Measured properties

Researchers measured Pd ((111) face, initial, low coverage, for CO, 300 K) and found that its heat of adsorption is 149 kJ/mol.
Researchers measured Ni (initial heat of chemisorption, for O2) and found that its heat of adsorption is 522.7 kJ/mol.
Researchers measured Pt (heat of desorption, for H2O) and found that its heat of adsorption is 60 kJ/mol.
When Si (integral heat of adsorption, for O2) is measured, the heat of adsorption is 913 kJ/mol.
When Pd (stepped surface 9(111)x(111), for H2) is measured, the heat of adsorption is 99 kJ/mol.
When FeAsO4 (powder, but-1-ene, weak reversible adsorption, for C4H8) is measured, the heat of adsorption is 42.4 kJ/mol.
When Pd ((110) face, for CO) is measured, the heat of adsorption is 171 kJ/mol.
When USb3O10 (powder, but-1-ene, for C4H8) is measured, the heat of adsorption is 66.4 kJ/mol.
When Ta (polycrystal, low coverage, for N2, 298 K) is measured, the heat of adsorption is 585 kJ/mol.
When Al2O3 (γ, for C3H8, 350 to 450 K) is measured, the heat of adsorption is 31.8 kJ/mol.
When Fe ((100) face, desorption energy, beta2 state, for H) is measured, the heat of adsorption is 43 kJ/mol.
Researchers measured Cr2O3 ((001) face, approximate average of several data, for H2O) and found that its heat of adsorption is 90 kJ/mol.